Laboratory data

As measured, Sb (293 K) is found to have a resistivity of 41.3 μΩ cm.
Cs (conductivity, 273 K) was studied experimentally, and its resistivity equals 17.9 μΩ cm.